Measured properties

Q: What saturation moment per atom has been measured for TmNiAl (Fe2P type, printed per rare-earth atom)?
A: 1.57 μB.

Task: give the experimental result for La4Ba2Cu2O10 (P4/mbm, La 422-phase, tetragonal P4/mbm, per Cu atom).
Answer: saturation moment per atom 0.95 μB

Task: give the experimental result for CrO2 (tetragonal).
Answer: saturation moment per atom 0.667 μB

Task: give the experimental result for LaCoO3 (film, epitaxially strained on LSAT(111), 10 K).
Answer: saturation moment per atom 0.14 μB